Reported measurements

Ru (293 K) by measurement -> heat capacity 24.1 J/(mol K)
Na (bcc, 298 K) by measurement -> heat capacity 28.09 J/(mol K)
KCN (298 K) by measurement -> heat capacity 66.3 J/(mol K)
Na2CO3 (298 K) by measurement -> heat capacity 110 J/(mol K)
Al2O3 (mean over range, 273 to 373 K) by measurement -> heat capacity 78 J/(mol K)
Fe2O3 (298 K) by measurement -> heat capacity 103.8 J/(mol K)
Al (listed as c_v, 293 K) by measurement -> heat capacity 24.2 J/(mol K)
As4Se4 (298.15 K) by measurement -> heat capacity 196.6 J/(mol K)
CaCO3 (R-3c, calcite) by measurement -> heat capacity 88.3 J/(mol K)
Be (α, 298 K) by measurement -> heat capacity 16.44 J/(mol K)
NaVO3 (298 K) by measurement -> heat capacity 97.6 J/(mol K)
CaSiO3 (wollastonite, mean over 19-51 C, natural mineral, 292 to 324 K) by measurement -> heat capacity 86.5 J/(mol K)
I2 (300 K) by measurement -> heat capacity 54.51 J/(mol K)
Mo (nominal value of certified reference material, 293 K) by measurement -> heat capacity 24 J/(mol K)
Al2BeO4 (chrysoberyl, 323 K) by measurement -> heat capacity 106 J/(mol K)
Nb (mean over range, 273 to 373 K) by measurement -> heat capacity 24.9 J/(mol K)
Nb (mean over the range, 273 to 373 K) by measurement -> heat capacity 24.2 J/(mol K)
PbTe (Fm-3m, rocksalt, 300 K) by measurement -> heat capacity 50.2 J/(mol K)
CoAsS (cobaltite, mean over 0-100 C, 273 to 373 K) by measurement -> heat capacity 68.7 J/(mol K)
ThO2 (298 K) by measurement -> heat capacity 62.4 J/(mol K)
Zn (cast, 298 K) by measurement -> heat capacity 25.5 J/(mol K)
SiC (293 K) by measurement -> heat capacity 26.2 J/(mol K)
Li2O (300 K) by measurement -> heat capacity 50.37 J/(mol K)
HgO (yellow, 298 K) by measurement -> heat capacity 44.06 J/(mol K)